{"formula": "Fe75Ge25 (Im-3m, powder, bcc, ball-milled 20 h, supersaturated random solid solution)", "source": "measured", "unit cell": "a = 2.9 Å"}
{"formula": "MgBr2 (P-3m1, CdI2 type)", "source": "measured", "unit cell": "a = 3.84 Å"}
{"formula": "H (β, cF4, below 1.3 K)", "source": "measured", "unit cell": "a = 5.33 Å"}
{"formula": "PuI3 (PuBr3 type)", "source": "measured", "unit cell": "b = 14.03 Å"}
{"formula": "HfGa2 (I41/amd, HfGa2 type)", "source": "measured", "unit cell": "a = 4.05 Å, c = 25.45 Å"}
{"formula": "AuCu3 (Pm-3m, L1_2)", "source": "measured", "unit cell": "a = 3.75 Å"}
{"formula": "K2UF6 (P-62m, β1, hexagonal)", "source": "measured", "unit cell": "a = 6.54 Å, c = 3.76 Å"}
{"formula": "Bi2O3 (monoclinic)", "source": "measured", "unit cell": "a = 7.5 Å, b = 8.17 Å, c = 5.85 Å"}
{"formula": "Tl (Im-3m, β, bcc, above 230 C)", "source": "measured", "unit cell": "a = 3.88 Å"}
{"formula": "NiSe2 (Pa-3, penroseite)", "source": "measured", "unit cell": "a = 5.99 Å"}
{"formula": "Ag2O (cuprite type, 298 K)", "source": "measured", "unit cell": "a = 4.74 Å"}
{"formula": "Cs2KGdCl6 (Fm-3m, elpasolite (cubic K2NaAlF6 type))", "source": "measured", "unit cell": "a = 11.16 Å"}